Experimental results

| compound | core-level binding energy [eV], experimental |
|---|---|
| CaO (film, O 1s, fitted oxide component in thin oxidised Ca layer on SiO2, after 180 C anneal, for O) | 529.2 |
| LiOH (Li 1s, for Li) | 54.9 |
| MnCl2 (2p3/2, for Mn) | 642.1 |
| Li2CO3 (film, 1s, component of mixed surface layer on Li, LiFSI electrolyte, for O) | 533.4 |
| SiO2 (amorphous, film, 2p, thick bulk-like oxide on Si, for Si) | 104 |
| SiC (P63mc, (0001) face, 4H, 2p, substrate under graphene, annealed at 500 C, for Si) | 101.55 |
| TiO2 (Ti 2p1/2, reference position, for Ti) | 464.3 |
| Pt0.6Au0.4 (4d5/2, for Pt) | 314.1 |